Experimental results

| composition | unit cell, experimental |
|---|---|
| Na2PrO3 (Fm-3m, NaCl type, cations randomly distributed) | a = 4.84 Å |
| Co2Ta4PdSe12 | a = 12.95 Å, b = 3.41 Å, c = 19.28 Å |
| MnCl2(H2O)4 (α, P21/n setting, 298 K) | c = 6.2 Å |
| NaVS2 (type II) | a = 3.57 Å, c = 19.68 Å |
| NaMnSb (P4/nmm, Cu2Sb type) | a = 4.48 Å, c = 7.56 Å |
| Sr2TiO4 (powder, tetragonal layered perovskite, reference powder diffraction card) | a = 3.89 Å, c = 12.59 Å |
| Ni20Al3B6 (τ, cF116) | a = 10.48 Å |
| Mn2Ga (P63/mmc, film, D0_19, sputtered film on Pt (111)) | c = 4.39 Å |
| Mo2Re4S8 | a = 9.34 Å, c = 10.42 Å |
| Ge4S6Br4 (triclinic) | a = 8.81 Å |
| Ga0.25In0.75As0.5P0.5 (lattice-matched to InP) | a = 5.87 Å |
| NdCo1.33Sn4.33 (PrRh1.33Sn4.33 type) | a = 9.55 Å |